CaZrBAl9O18 (P63, painite) by measurement -> density 3.996 g/cm³
MgAl2O4 by measurement -> density 3.61 g/cm³
AgCuSe (orthorhombic, 373 K) by measurement -> density 7.829 g/cm³
SiC (P63mc, 6H) by measurement -> density 3.2 g/cm³
CaSiO3 by measurement -> density 2.92 g/cm³
RbCl (273 K) by measurement -> density 2.8057 g/cm³
Al(OH)3 (P-3m1, bayerite) by measurement -> density 2.53 g/cm³
WSi2 (tetragonal) by measurement -> density 9.75 g/cm³
PbTe (Fm-3m, cubic) by measurement -> density 8.2459 g/cm³
Pt (printed as specific gravity) by measurement -> density 21.5 g/cm³
Mn3Nd2(NO3)12(H2O)24 (R-3, 273 K) by measurement -> density 2.114 g/cm³
Y3Al5O12 (Ia-3d, garnet, Ce-doped) by measurement -> density 4.55 g/cm³
BaHgGeSe4 (orthorhombic, X-ray density, 153 K) by measurement -> density 5.812 g/cm³
Cu7Te5 (rickardite, measured specific gravity, natural mineral) by measurement -> density 7.54 g/cm³
Sr(Sc0.5Re0.5)O3 (perovskite-type) by measurement -> density 6.467 g/cm³
CuAl6(PO4)4(OH)8(H2O)4 (P-1, turquoise, X-ray density, 298 K) by measurement -> density 2.927 g/cm³
ZnS (cubic, 133 K) by measurement -> density 4.0928 g/cm³
Si3N4 (ceramic, α, sintered) by measurement -> density 3.18 g/cm³
Ca(UO2)(CO3)2(H2O)5 (zellerite, measured specific gravity) by measurement -> density 3.25 g/cm³
Co2TiO4 (Fd-3m, spinel) by measurement -> density 5.12 g/cm³
Nd (dhcp) by measurement -> density 7.007 g/cm³
ZnS (cubic, 77 K) by measurement -> density 4.099 g/cm³
NiAl (298 K) by measurement -> density 5.9 g/cm³
Al2SiO5 (P-1, kyanite) by measurement -> density 3.61 g/cm³
AlAs (300 K) by measurement -> density 3.73 g/cm³
KH2AsO4 by measurement -> density 2.87 g/cm³
AuAgTe4 (sylvanite, from specific gravity) by measurement -> density 8.16 g/cm³
Al(UO2)2(PO4)2(OH)(H2O)8 (threadgoldite, monoclinic) by measurement -> density 3.4 g/cm³
Fe (printed as specific gravity) by measurement -> density 7.86 g/cm³
NaClO(H2O)5 by measurement -> density 1.6 g/cm³
CaFeSi2O6 (hedenbergite, from specific gravity) by measurement -> density 3.56 g/cm³
HgAl2S4 (I-4, defect chalcopyrite) by measurement -> density 4.11 g/cm³